Reported measurements

[measured] SiO2 (quartz): piezoelectric coefficient e14 = -0.04 C/m²